Measured properties

- Si (acceptor (uncertain), for CoHx complex): defect level below the conduction band (experimental) 0.26 eV
- C (Fd-3m, diamond, donor, substitutional, approximate, for P): defect level below the conduction band (experimental) 0.6 eV